Experimental results

Experiment gives Ag2Se (orthorhombic, in two-phase Ag1.5Cu0.5Se sample, 293 K) a unit cell of a = 4.33 Å, b = 7.06 Å, c = 7.76 Å.
Experiment gives Li6.5La3Nb1.25Y0.75O12 (Ia-3d, garnet) a unit cell of a = 12.95 Å.
Experiments find that NdGaO3 (orthorhombic) has a unit cell of a = 5.43 Å, b = 5.5 Å, c = 7.71 Å.
Experiments find that Na2Al2Si3O10(H2O)3 (paranatrolite, pseudo-orthorhombic cell) has a unit cell of a = 19.07 Å, b = 19.13 Å, c = 6.58 Å.
Experiment gives Al6Si2O13 (mullite, 298 K) a unit cell of a = 7.56 Å, b = 7.69 Å, c = 2.88 Å.
Experiment gives Pb2Nd8Si6O26 (apatite) a unit cell of a = 9.65 Å, c = 7.12 Å.
Experiment gives CrFe (P42/mnm, sigma) a unit cell of a = 8.8 Å, c = 4.54 Å.
Experiment gives Sr6C60 (bcc) a unit cell of a = 10.97 Å.
Experiments find that AgGaSe2 (I-42d, chalcopyrite) has a unit cell of a = 5.97 Å.
Experiments find that PbBi2S4 (galenobismutite) has a unit cell of c = 4.08 Å.
Experiment gives Pb0.4Sn0.6Te (powder) a unit cell of a = 6.38 Å.
Experiment gives HgS (F-43m, zincblende, 300 K) a unit cell of a = 5.85 Å.
Experiment gives (NH4)2CrO4 a unit cell of c = 7.66 Å.
Experiment gives ZnSiP2 (I-42d, tetragonal) a unit cell of a = 5.41 Å, c = 10.45 Å.
Experiment gives TeO2 (P41212, paratellurite) a unit cell of a = 4.8 Å, c = 7.63 Å.
Experiments find that Cu2FeSn3S8 (rhodostannite, tetragonal) has a unit cell of c = 10.33 Å.
Experiment gives MnBr2 (P-3m1) a unit cell of c = 6.26 Å.
Experiment gives Pu3Co (orthorhombic) a unit cell of a = 3.48 Å, b = 10.98 Å, c = 9.22 Å.
Experiments find that Y3Al2 (tetragonal, Zr3Al2 type) has a unit cell of a = 8.24 Å, c = 7.65 Å.
Experiments find that Na6Ca2(SO4)2Si6Al6O24 (haüyne) has a unit cell of a = 9.08 Å.
Experiment gives Nd0.87Co4Sb9.94Ge2.28 (Im-3, powder, filled skutterudite) a unit cell of a = 8.95 Å.
Experiment gives Na2S (fluorite-type cubic) a unit cell of a = 6.54 Å.
Experiment gives KClO4 (HO5 type (cubic), 598 K) a unit cell of a = 7.49 Å.
Experiment gives TlGaSnSe4 (cubic) a unit cell of a = 13.48 Å.
Experiments find that SrPr2Se4 (I-43d, Th3P4 type) has a unit cell of a = 9.02 Å.
Experiment gives CdI2 (C27 type) a unit cell of a = 4.24 Å, c = 13.67 Å.
Experiment gives CuInTe2 (I-42d, chalcopyrite) a unit cell of a = 6.17 Å.
Experiments find that Al70.6Ni22.7Co6.7 (decagonal quasicrystal, basic Ni-rich, rounded period along tenfold axis, along c) has a unit cell of c = 4 Å.
Experiment gives Mn4N (Pm-3m, Fe4N type) a unit cell of a = 3.86 Å.
Experiment gives Cs3Cr2Cl9 (hexagonal) a unit cell of a = 7.22 Å, c = 17.93 Å.
Experiment gives AmP (Fm-3m, NaCl type) a unit cell of a = 5.71 Å.
Experiment gives Li5GeAs3 (Fm-3m, fluorite type) a unit cell of a = 6.09 Å.